RbHo2Fe4As4O2 (I4/mmm, 12442) | experimental | superconducting temperature 34 K
NbO (NaCl-derived, ordered vacancies, highest reported value) | experimental | superconducting temperature 1.55 K
V3Au (Pm-3n, Cr3Si type, degree of order 0.92) | experimental | superconducting temperature 0.86 K
CuSe2 | experimental | superconducting temperature 2.43 K